Measured properties

Fe2TiO5 (powder, heat treated at 1200 C, UV-Vis absorption cut-off) | measured | optical gap 1.7 eV
In2O3 (film, annealed at higher temperature than 150 °C, polycrystalline, alpha^2-E plot) | measured | optical gap 3.6 eV
Fe2O3 (powder, α, UV-vis diffuse reflectance) | measured | optical gap 2.0 eV
Ge32Se64Te4 (amorphous, film, optical transmission) | measured | optical gap 1.6 eV
VO2 (film, indirect, 0.34 at.% W-doped, 180 nm film on sapphire, ellipsometry, 298 K) | measured | optical gap 0.2 eV
SiH0.09 (amorphous, film, hydrogenated a-Si, H content approximate, from linear fit of sqrt(eps2) vs E, 1.65-3.00 eV, optical absorption) | measured | optical gap 1.6 eV
TlBr (excitonic) | measured | optical gap 3.1 eV
Si (0 K) | measured | optical gap 1.2 eV
Mo0.8W0.2S2 (monolayer, PL emission energy, photoluminescence) | measured | optical gap 1.8 eV
TiO2 (I41/amd, film, anatase, indirect, spray-deposited, 590 nm thick, Tauc plot) | measured | optical gap 3.4 eV
EuS (absorption edge, Eu 4f to 5d, 300 K) | measured | optical gap 1.6 eV
InN (P63mc, film, 1.2e+18 carriers per cm³, wurtzite, n-type, In-face, transition at Fermi wave vector, includes Burstein-Moss shift, spectroscopic ellipsometry, in the basal plane) | measured | optical gap 0.7 eV